{"formula": "MgSiO3 (distorted perovskite, mean of six bonds, for Si-O)", "source": "experimental", "bond length [Å]": 1.79}
{"formula": "TmCo2Si2 (I4/mmm, ThCr2Si2 type, for Si-Si)", "source": "experimental", "bond length [Å]": 2.482}
{"formula": "TaS3 (monoclinic, shortest of three S-S pair distances, for S-S)", "source": "experimental", "bond length [Å]": 2.068}
{"formula": "LiCl (cation-anion distance, half the cubic cell edge, for Li-Cl)", "source": "experimental", "bond length [Å]": 2.57}
{"formula": "ErMoB3 (P21/m, for B-B)", "source": "experimental", "bond length [Å]": 1.76}
{"formula": "Yb (Fm-3m, fcc, for Yb-Yb, 298 K)", "source": "experimental", "bond length [Å]": 3.876}
{"formula": "Ba0.9Sr0.1Fe2O4 (Cmc21, orthorhombic, for Fe-O)", "source": "experimental", "bond length [Å]": 1.8791}
{"formula": "TiC0.917 (Fm-3m, NaCl-type, metal-metal nearest-neighbour distance, not the shorter C-Ti bond, for Ti-Ti)", "source": "experimental", "bond length [Å]": 3.062}
{"formula": "U(Ni0.5Cu0.5)2Ge2 (I4/mmm, ThCr2Si2 type, for U-(Ni,Cu))", "source": "experimental", "bond length [Å]": 3.213}
{"formula": "Gd2Fe17 (P63/mmc, powder, Th2Ni17 type, quenched, for Fe-Fe)", "source": "experimental", "bond length [Å]": 2.42}
{"formula": "S5N5Ga2Cl7 (bridging bond in M2X7 anion, for Ga-Cl)", "source": "experimental", "bond length [Å]": 2.31}
{"formula": "EuCo2Si2 (I4/mmm, ThCr2Si2 type, for Si-Si)", "source": "experimental", "bond length [Å]": 2.462}